Reported measurements

Experiment gives MgO (computed from measured single-crystal elastic constants, along [100], 298 K) a Young's modulus of 248 GPa. Experiments find that SiO2 (hexagonal) has a Young's modulus of 94 GPa. Experiments find that SiC (ceramic, hot pressed, zero porosity) has a Young's modulus of 420 GPa. Experiments find that Cu (polycrystal, electrolytic tough pitch, C11000, 298 K) has a Young's modulus of 115 GPa. Experiment gives Ru (P63/mmc, hcp) a Young's modulus of 432 GPa. Experiments find that B4C (whisker) has a Young's modulus of 483 GPa. Experiment gives Au a Young's modulus of 83 GPa. Experiments find that Ti (isotropic aggregate, 293 K) has a Young's modulus of 116 GPa. Experiments find that Al2O3 (polycrystal, FP alumina fibre, longitudinal) has a Young's modulus of 379 GPa. Experiments find that Al2O3 (ceramic, grain size 8 um, 98.7% dense) has a Young's modulus of 371 GPa. Experiments find that SiC (ceramic, 1.8% porosity) has a Young's modulus of 404 GPa. Experiments find that ZnSe (F-43m, zincblende, on (111) plane, along in (111) plane) has a Young's modulus of 79 GPa.